Experimental results

According to lab measurements, CuCl2 (monoclinic, 298 K) has a monoclinic angle β of 121 °.
In the laboratory, F (C34, below 45.6 K) shows a monoclinic angle β of 102.17 °.
In the laboratory, Ca2In(PO4)(HPO4)2(H2O) shows a monoclinic angle β of 113.55 °.
In the laboratory, DyO(OH) (monoclinic) shows a monoclinic angle β of 109 °.